Values from experiment

## Pu0.965Ga0.035 (δ, 773 K)
Measured results
thermal conductivity: 20.74 W/(m K)

## BN (ceramic, hexagonal, hot-pressed, parallel to pressing direction, 1173 K)
Measured results
thermal conductivity: 12.6 W/(m K)

## SiC (n-type, nitrogen concentration 1e17 cm-3, along c, 150 K)
Measured results
thermal conductivity: 1500 W/(m K)

## Ga (along a, 298 K)
Measured results
thermal conductivity: 40.8 W/(m K)